According to lab measurements, SiC (P63mc, film, 4H, C face, n-type epilayer, with Au) has a Schottky barrier for electrons of 2.07 eV.
According to lab measurements, SiC (F-43m, film, (100) face, 3C, unintentionally doped n-type, with Au) has a Schottky barrier for electrons of 1.15 eV.
According to lab measurements, SiC (P63mc, (0001) face, 4H, n-type, extrapolated to ideality factor 1, with Pd, 298 K) has a Schottky barrier for electrons of 1.63 eV.
In the laboratory, Si (n-type Si, with Mg) shows a Schottky barrier for electrons of 0.4 eV.
According to lab measurements, GaN ((0001) face, laterally homogeneous, image-force corrected, with Ni) has a Schottky barrier for electrons of 0.95 eV.
According to lab measurements, ZnO ((0001) face, Zn-terminated, n-type, with Ag) has a Schottky barrier for electrons of 0.77 eV.
According to lab measurements, CdS (chemically prepared surface, with Cu, 298 K) has a Schottky barrier for electrons of 0.47 eV.
According to lab measurements, ZnSe (n-type; average where reported values spread, with Bi, 300 K) has a Schottky barrier for electrons of 1.14 eV.